Reported measurements

[measured] Ba0.85Ca0.15Ti0.90Zr0.10O3 (ceramic, poled, rhombohedral-tetragonal phase coexistence, sintered at 1450-1500 C): piezoelectric coefficient d33 = 620 pC/N
[measured] BaTiO3 (ceramic, tetragonal, poled): piezoelectric coefficient d33 = 191 pC/N